| compound | formation enthalpy [kJ/mol], measured |
|---|---|
| SnSe (α, 298.15 K) | -110 |
| K2O2 (rhomb, 298 K) | -495 |
| NaCl (298 K) | -410 |
| Zn(NO3)2 | -495 |
| KO2 (298 K) | -280 |
| TaSi2 | -109 |
| Zr(SO4)2(H2O)4 (orthorhombic) | -3650 |
| CdF2 (Fm-3m, fluorite (C1), 298 K) | -690 |
| CaO | -633 |
| Mg2Si2O6 (Pbca, enstatite, 298 K) | -3090 |
| Fe0.947O (wustite, in equilibrium with iron, 298 K) | -267 |
| ThO2 (Fm-3m, fluorite, 298 K) | -1230 |
| La2O3 (hexagonal) | -1790 |
| Cu2SO5 (298 K) | -928 |
| MoF5 (monoclinic, 298 K) | -1390 |
| Cs2SO4 (298.15 K) | -1440 |
| GeSb2Te4 (layered tetradymite-like, silver-saturated, extrapolated from 455-505 K, 298 K) | -79 |
| Fe3O4 (298 K) | -1100 |
| BaO2 (tetragonal) | -644 |
| Sc2(WO4)3 | -4660 |
| TlBr (cubic, 298 K) | -172 |
| CaCl2(NH3) | -912 |
| VCl2 (298 K) | -490 |
| Ag2O2 (298 K) | -24 |
| YbOCl (298 K) | -962 |
| LuOCl (298 K) | -990 |
| Dy2Se3 | -964 |
| Al(OH)3 | -1290 |
| Nb2C (β, 298.15 K) | -195 |
| CsClO4 (orthorhombic) | -443 |
| La2O3 | -1800 |
| NbN (298.15 K) | -236 |